Reported measurements

## Cu (polycrystal, rolled)
Measured results
Young's modulus: 128 GPa